Values from experiment

By experiment, one obtains for NdMnO3 (orthorhombic perovskite) a unit cell of a = 5.41 Å, b = 5.762 Å.
Measurements on LaOCl (P4/nmm, powder, PbFCl type, 488 K) yield a unit cell of a = 4.131 Å, c = 6.896 Å.
Measurements on NH4Cl (Pm-3m, B2 (CsCl type), phase stable below 457 K) yield a unit cell of a = 3.87 Å.
Measurements on MgCO3 (R-3c, magnesite) yield a unit cell of c = 14.92 Å.
Measurements on Ne (cF4, 4.2 K) yield a unit cell of a = 4.462 Å.
Measurements on HoRh1.2Sn3.9 (phase II (pseudotetragonal) or III (fcc), not distinguished) yield a unit cell of a = 13.75 Å.
By experiment, one obtains for Hg2Cl2 (I4/mmm, D3_1 type) a unit cell of a = 4.47 Å, c = 10.91 Å.
Measurements on Pd9Te4 (telluropalladinite) yield a unit cell of a = 7.45 Å, b = 13.94 Å, c = 8.82 Å.